[lab-measured] CuCl (exciton Rydberg energy): exciton binding energy = 190 meV
[lab-measured] GaAs (bulk value): exciton binding energy = 4 meV
[lab-measured] CuCl (Z3 exciton): exciton binding energy = 190 meV
[lab-measured] AgBr (indirect exciton, 1.8 K): exciton binding energy = 28 meV